Reported measurements

Task: give the experimental result for La3Ga5.5Ta0.5O14 (langasite type).
Answer: piezoelectric coefficient e11 -0.456 C/m²

Task: give the experimental result for SiO2 (quartz).
Answer: piezoelectric coefficient e11 0.181 C/m²